Reported measurements

Ag (clean surface) by measurement -> work function 4.3 eV
Mo (Im-3m, polycrystal, bcc) by measurement -> work function 4.3 eV